The valence and conduction bands of CdIn2Se2S2 are separated by around 1.95 eV. It takes 1.22 eV to lift an electron across the band gap of CuIn2Se3.5.